Experimental results

compound & method & saturation moment per atom [μB] \\
\hline
FeV2O4 (spinel, 4.2 K) & experiment & 0.279 \\